Measured properties

Eu2Y1Fe5O12 (Ia-3d, film, garnet, LPE epitaxial film on {100} Sm3Ga5O12) by measurement -> saturation magnetisation 0.1558 T